Researchers measured GaP (F-43m, zinc-blende, indirect, 300 K) and found that its band gap is 2.27 eV. Researchers measured ZnO (P63mc, wurtzite, 298 K) and found that its band gap is 3.2 eV. When Zn0.97Mg0.03Se is measured, the band gap is 2.7 eV. When SnTe (film, 8e+20 carriers per cm³, approximate, heavily p-type, tunnelling I-V) is measured, the band gap is 0.3 eV. When NiO (Fm-3m, rocksalt, photoemission and X-ray BIS) is measured, the band gap is 4.3 eV. Researchers measured ZnO (direct, optical) and found that its band gap is 3.3 eV. Researchers measured Ga0.51In0.49P (direct, approximate) and found that its band gap is 1.9 eV. When Ga2O3 (reported for both films and bulk) is measured, the band gap is 4.4 eV. Researchers measured ZnTe (direct, 0 K) and found that its band gap is 2.39 eV. When GeSe (indirect, E parallel to a, along a, 300 K) is measured, the band gap is 1.07 eV. When CuGaSe2 (I-42d, chalcopyrite) is measured, the band gap is 1.67 eV. When SiC (P63mc, 8H, indirect, exciton energy gap, free-exciton binding energy not added, low temperature, optical absorption and luminescence) is measured, the band gap is 2.8 eV.